Measured properties

Task: give the experimental result for Co2N (orthorhombic).
Answer: unit cell a = 2.853 Å, c = 4.606 Å

Task: give the experimental result for K3NbO4 (β, tetragonal).
Answer: unit cell a = 6.14 Å, c = 8.37 Å

Task: give the experimental result for K6(Sb12O18)(SbSe3)2 (cetineite, formula omits disordered guest ions and water in channels).
Answer: unit cell a = 14.63 Å, c = 5.616 Å

Task: give the experimental result for Ga2Ge4.2Mo2.8 (P6222, powder, CrSi2 type).
Answer: unit cell a = 4.839 Å, c = 6.686 Å

Q: What unit cell has been measured for Na6Pb4(SO4)6Cl2 (P-6, apatite)?
A: a = 9.815 Å, c = 7.105 Å.

Q: What unit cell has been measured for Pt3Ge (monoclinic)?
A: a = 7.931 Å, b = 7.767 Å, c = 7.767 Å.

Q: What unit cell has been measured for Cu2GeS3 (cubic, high-temperature allotrope)?
A: a = 5.3 Å.

Task: give the experimental result for TiAl3 (I4/mmm, D0_22, enlarged cell, a is sqrt2 times conventional).
Answer: unit cell a = 5.436 Å

Q: What unit cell has been measured for YBa2Cu3O7 (powder, orthorhombic 123, slow-cooled in oxygen)?
A: a = 3.819 Å, b = 3.884 Å, c = 11.68 Å.

Task: give the experimental result for Pd3P0.80H0.17.
Answer: unit cell a = 5.714 Å, b = 7.536 Å, c = 5.127 Å

Q: What unit cell has been measured for CdDy2S4 (Fd-3m, spinel)?
A: a = 11.26 Å.

Q: What unit cell has been measured for Ge2.8Sb2Te5.8 (cubic)?
A: a = 6.049 Å.